Laboratory data

[lab-measured] YBa2Cu3O6.91: unit cell = c = 11.64 Å
[lab-measured] (NH4)2KAlF6 (Fm-3m, cubic elpasolite): unit cell = a = 8.731 Å
[lab-measured] Ni5(OH)8.7Br1.3 (nickel hydroxybromide IV, green cobalt hydroxybromide type, disordered interlayer, mean composition): unit cell = a = 3.05 Å
[lab-measured] CdIn2Se4 (tP7 defect sphalerite superstructure): unit cell = a = 5.82 Å, c = 5.82 Å
[lab-measured] ZnI2 (P42/nmc, HgI2 type (C13), tetragonal, 298 K): unit cell = a = 4.338 Å, c = 11.788 Å
[lab-measured] H2 (para-hydrogen, hexagonal): unit cell = a = 3.76 Å, c = 6.13 Å
[lab-measured] Na2Fe2Al(PO4)3 (wyllieite, natural mineral with minor Mn, Mg, Ca): unit cell = a = 11.868 Å, b = 12.382 Å, c = 6.354 Å
[lab-measured] Ni56.6P4.6Sn38.8 (P63/mmc, Ni3Sn2 HT, InNi2 type, composition from microprobe): unit cell = a = 4.054 Å, c = 5.146 Å
[lab-measured] Tl6PbI10 (P-62c): unit cell = a = 10.561 Å, c = 13.522 Å
[lab-measured] NiP2 (NiP2 type, monoclinic): unit cell = b = 5.617 Å
[lab-measured] MgS (Fm-3m, NaCl type): unit cell = a = 5.191 Å
[lab-measured] TiO2 (P42/mnm, film, rutile, Ti film oxidised in air at 400 C): unit cell = a = 4.58 Å, c = 2.98 Å
[lab-measured] CaCO3 (aragonite): unit cell = a = 4.962 Å, b = 7.968 Å, c = 5.744 Å
[lab-measured] YBa2Cu3O7 (oxygen-deficient O7-y, 298 K): unit cell = a = 3.824 Å, b = 3.889 Å
[lab-measured] GdOs4P12 (Im-3, filled skutterudite): unit cell = a = 8.066 Å
[lab-measured] SrBi2Nb2O9 (powder): unit cell = a = 5.516 Å, b = 5.509 Å, c = 25.102 Å